Measured properties

Experiment gives BaS (cubic) a melting point of 2229 °C.

Experiments find that Sb2S3 (stibnite) has a melting point of 548 °C.

Experiment gives Pt0.7609Ru0.2391 a melting point of 1843 °C.

Experiments find that Be13Y has a melting point of 1920 °C.

Experiment gives CaCr2O4 a melting point of 2170 °C.

Experiment gives NiS2 a melting point of 1007 °C.

Experiments find that KH (Fm-3m, rock salt) has a melting point of 619 °C.

Experiments find that LiHSO4 has a melting point of 171 °C.